Reported measurements

RbH (Fm-3m, rock salt) by measurement -> unit cell a = 6.037 Å